As measured, CuCr2O4 (tetragonally distorted spinel, pseudo-cubic face-centred cell axes) is found to have a unit cell of a = 8.53 Å.

As measured, TiGe2 (TiSi2 type) is found to have a unit cell of a = 8.58 Å, b = 5.02 Å, c = 8.85 Å.

C60 (Pa-3, primitive cubic, orientationally ordered, 5 K) was studied experimentally, and its unit cell equals a = 14.04 Å.

As measured, ZnCO3 (smithsonite) is found to have a unit cell of a = 4.65 Å, c = 15.03 Å.

Rb4TlSbBr12 (tetragonal, distorted K2PtCl6 type, 294 K) was studied experimentally, and its unit cell equals a = 7.56 Å, c = 10.68 Å.

Ga5V2 (P4/mbm, Hg5Mn2 type) was studied experimentally, and its unit cell equals a = 8.97 Å.

As measured, Y0.5Al2.25Si9.75O0.75N15.25 (α-sialon (α-Si3N4 type), trigonal) is found to have a unit cell of a = 7.83 Å, c = 5.71 Å.

Al2O3 (hexagonal, reference value a0) was studied experimentally, and its unit cell equals a = 4.76 Å.